Experimental results

Experiments find that NiAl2O4 (298 to 1273 K) has a linear thermal expansion coefficient of 8.4 10⁻⁶/K.